Reported measurements

Researchers measured CsCr(SO4)2(H2O)12 (Pa-3, alum) and found that its melting point is 116 °C.

Researchers measured Pb5(VO4)3F and found that its melting point is 916 °C.

Researchers measured MgLa (Pm-3m, CsCl type, incongruent) and found that its melting point is 745 °C.

Researchers measured Pt0.899Ir0.101 (composition converted from wt%) and found that its melting point is 1800 °C.

When FeAl is measured, the melting point is 1330 °C.

When Tl2H2P2O7 is measured, the melting point is 270 °C.

Researchers measured Zr0.913Y0.087O1.957 (approximate; 8 wt% Y2O3) and found that its melting point is 2700 °C.

When Rb2S6 is measured, the melting point is 201 °C.

Researchers measured CdI2 and found that its melting point is 388 °C.

Researchers measured FeS (troilite) and found that its melting point is 1195 °C.

When Sb is measured, the melting point is 622 °C.

Researchers measured B8H12 and found that its melting point is -20 °C.